Laboratory data

| composition | thermal conductivity [W/(m K)], measured |
|---|---|
| Fe (α, 298 K) | 80.5 |
| CaO (ceramic, 8.75% porosity, 300 K) | 17 |
| V (273 K) | 30 |
| Cu (pure, 273 K) | 385 |
| Ge38Sb8I8 (298 K) | 1.2 |
| InSb (zincblende, 298 K) | 18 |
| SiO2 (amorphous, fused silica, 83 K) | 0.669 |
| Cu (film, electrodeposited, 300 K) | 380 |
| BeO (ceramic, 99.5% beryllia, about 95% dense, 773 K) | 55 |
| LaF3 (250 K) | 5.4 |
| Ta (polycrystal, 298 K) | 53 |
| Ce2S3 (cubic) | 3.88 |
| BN (amorphous) | 3 |
| TiO2 (P42/mnm, rutile, along c, 5 K) | 313 |
| Al6Si2O13 (ceramic, mullite, corrected to zero porosity, 373 K) | 5.798 |
| Ba8Ga16Ge30 (type I clathrate, 300 K) | 1.8 |
| Al2O3 (ceramic, 600 K) | 16 |
| ZrB2 (ceramic, spark plasma sintered, 95.6% dense, grain size 3.0 um, 298 K) | 113 |
| BeO (ceramic, 99.5% purity, density 2.80 g/cm3, 293 K) | 230 |
| U (273 K) | 27 |
| Au0.9997Fe0.0003 (annealed, 80 K) | 250 |
| CaO (1273 K) | 7.84 |
| ZrS2 | 2.22 |
| Ti (commercially pure, grade 2, 673 K) | 18.8 |
| SiO2 (quartz, in the basal plane, 373 K) | 5.577 |
| TbB6 (ceramic, total, hot-pressed, 298 K) | 20.1 |
| AlSb (zincblende, 298 K) | 57 |
| Al2O3 (373 K) | 28.89 |
| Pd (Fm-3m, fcc) | 70 |
| Bi2Te3 (3e+17 carriers per cm³, n-type, 77 K) | 6 |
| Ga2O3 (β, Sn-doped, along [001], 298 K) | 16.5 |
| Mn (273 K) | 8 |